composition & method & refractive index \\
\hline
CaMn(HAsO4)2(H2O)2 (P-1, at 589 nm, fluckite, least principal value) & experiment & 1.618 \\
Al (at 620 nm) & experiment & 1.3 \\